W (Im-3m, bcc, 273 to 373 K) was studied experimentally, and its linear thermal expansion coefficient equals 4.3 10⁻⁶/K.
ZrScMo2VO12 (Pbcn, orthorhombic, average over axes) was studied experimentally, and its linear thermal expansion coefficient equals -2.19 10⁻⁶/K.
Tl (200 K) was studied experimentally, and its linear thermal expansion coefficient equals 26.7 10⁻⁶/K.
As measured, MgAl2O4 (ceramic, spinel, technical insulator ceramic) is found to have a linear thermal expansion coefficient of 6.6 10⁻⁶/K.
As measured, Nb2O5 (473 to 673 K) is found to have a linear thermal expansion coefficient of -1.2 10⁻⁶/K.
As measured, Zr (α, relative to length at 0 C, in the basal plane) is found to have a linear thermal expansion coefficient of 5.145 10⁻⁶/K.
LuAlO3 (perovskite, average of literature values, along a, 298 K) was studied experimentally, and its linear thermal expansion coefficient equals 12 10⁻⁶/K.
As measured, W (293 K) is found to have a linear thermal expansion coefficient of 4.51 10⁻⁶/K.
As measured, TiB2 (below 500 C) is found to have a linear thermal expansion coefficient of 6.7 10⁻⁶/K.
Fe (α, 873 to 1073 K) was studied experimentally, and its linear thermal expansion coefficient equals 16 10⁻⁶/K.
PrGaO3 (GdFeO3 type, along b) was studied experimentally, and its linear thermal expansion coefficient equals 7.3 10⁻⁶/K.
TiO2 (P42/mnm, rutile, along c, 883 K) was studied experimentally, and its linear thermal expansion coefficient equals 13.4 10⁻⁶/K.
As measured, CsNaCaTh(Si8O20) (tetragonal, along c, 873 K) is found to have a linear thermal expansion coefficient of 14 10⁻⁶/K.
Mn3O4 (298 to 1073 K) was studied experimentally, and its linear thermal expansion coefficient equals 8.8 10⁻⁶/K.
As measured, Bi (approximate) is found to have a linear thermal expansion coefficient of 14 10⁻⁶/K.
PrB6 (true coefficient, from linear fit in T over 273-973 K, 673 K) was studied experimentally, and its linear thermal expansion coefficient equals 7.72 10⁻⁶/K.
As measured, NiAl2O4 (spinel, listed for 800 °C) is found to have a linear thermal expansion coefficient of 8.1 10⁻⁶/K.
As measured, Be (fibre) is found to have a linear thermal expansion coefficient of 12 10⁻⁶/K.
As measured, SiC (298 to 1973 K) is found to have a linear thermal expansion coefficient of 5.6 10⁻⁶/K.
Al4.5Si1.5O9.75 (mullite, along c, 573 to 1273 K) was studied experimentally, and its linear thermal expansion coefficient equals 5.7 10⁻⁶/K.
Ho2O3 (Ia-3, C-type rare earth, approximate, common value for several rare-earth oxides, 298 to 933 K) was studied experimentally, and its linear thermal expansion coefficient equals 8.1 10⁻⁶/K.
As measured, TiSi2 is found to have a linear thermal expansion coefficient of 12.4 10⁻⁶/K.
Nb (Im-3m, bcc, 373 K) was studied experimentally, and its linear thermal expansion coefficient equals 7.05 10⁻⁶/K.
Zn (293 to 573 K) was studied experimentally, and its linear thermal expansion coefficient equals 34 10⁻⁶/K.
As measured, CdS (300 K) is found to have a linear thermal expansion coefficient of 3.6 10⁻⁶/K.
Yb2(WO4)3 (orthorhombic, along a, 473 to 1073 K) was studied experimentally, and its linear thermal expansion coefficient equals -10.2 10⁻⁶/K.
As measured, WC (mean over a temperature range) is found to have a linear thermal expansion coefficient of 4.3 10⁻⁶/K.
As measured, GeO2 (amorphous) is found to have a linear thermal expansion coefficient of 7 10⁻⁶/K.
As measured, Tb (P63/mmc, hcp, 298 K) is found to have a linear thermal expansion coefficient of 11.8 10⁻⁶/K.
As measured, SiC (ceramic, pressureless sintered) is found to have a linear thermal expansion coefficient of 4.5 10⁻⁶/K.
Y3Al5O12 (garnet) was studied experimentally, and its linear thermal expansion coefficient equals 6.1 10⁻⁶/K.
Mg(OH)2 (brucite, in the basal plane, 298 K) was studied experimentally, and its linear thermal expansion coefficient equals 11.6 10⁻⁶/K.